Experimental results

When In2O3 (film, 2.5e+20 carriers per cm³, Zr-doped, 100 nm sputtered film, post-annealed at 200 C) is measured, the electron mobility is 100 cm²/(V s).
Researchers measured Si (amorphous, film, hydrogenated amorphous silicon (a-Si:H), drift, 298 K) and found that its electron mobility is 2.5 cm²/(V s).
When SiC (P63mc, 1e+18 carriers per cm³, 4H, approximate value) is measured, the electron mobility is 400 cm²/(V s).
When GaN (film, 8e+15 carriers per cm³, n-type, grown with GaN buffer layer on sapphire, Hall, 77 K) is measured, the electron mobility is 1500 cm²/(V s).
Researchers measured Ge (approximate, 300 K) and found that its electron mobility is 3900 cm²/(V s).
When SnO2 (film, F-doped, commercial 630 nm film) is measured, the electron mobility is 25.2 cm²/(V s).
Researchers measured ZnO (film, 8e+19 carriers per cm³, n-type, epitaxial on c-plane sapphire, pulsed laser deposited) and found that its electron mobility is 20 cm²/(V s).
When ZnO (film, 6e+20 carriers per cm³, Ga-doped, dc magnetron sputtered, degenerate n-type, Hall) is measured, the electron mobility is 40 cm²/(V s).
Researchers measured ZnO (film, 1.5e+21 carriers per cm³, Al-doped, degenerate n-type) and found that its electron mobility is 49 cm²/(V s).
Researchers measured Na (Hall mobility, conductivity times Hall constant, Hall) and found that its electron mobility is 49 cm²/(V s).
When In2O3 (Ia-3, bixbyite, n-type, melt grown, maximum observed, Hall, 298 K) is measured, the electron mobility is 200 cm²/(V s).
Researchers measured CdO (298 K) and found that its electron mobility is 120 cm²/(V s).
When Si (298 K) is measured, the electron mobility is 1800 cm²/(V s).
Researchers measured HgTe (F-43m, sphalerite, 298 K) and found that its electron mobility is 25000 cm²/(V s).
When HgSe (F-43m, zinc blende, Hall, 300 K) is measured, the electron mobility is 15000 cm²/(V s).
When In0.53Ga0.47As (4.5e+16 carriers per cm³, n-type, undoped, 300 K) is measured, the electron mobility is 7780 cm²/(V s).
When VO2 (semiconducting, Hall, 298 K) is measured, the electron mobility is 0.4 cm²/(V s).
When GaN (film, heavily n-type, 1e19-1e20 cm-3, approximate value, Hall) is measured, the electron mobility is 30 cm²/(V s).
Researchers measured PtSb2 (lightly doped, 300 K) and found that its electron mobility is 200 cm²/(V s).
Researchers measured Ga0.29In0.71As (polycrystal, 9.5e+15 carriers per cm³, as-grown, Hall, 300 K) and found that its electron mobility is 11601 cm²/(V s).
Researchers measured ZnSe (film, MOVPE-grown at 350 °C, 77 K) and found that its electron mobility is 6455 cm²/(V s).
When AgBr (photoelectrons, purest crystal used, 4.2 K) is measured, the electron mobility is 350000 cm²/(V s).
When C (Fd-3m, diamond, Hall) is measured, the electron mobility is 2200 cm²/(V s).
When InN (P63mc, film, 3e+18 carriers per cm³, wurtzite, optical mobility from plasma broadening, using calculated effective mass) is measured, the electron mobility is 1200 cm²/(V s).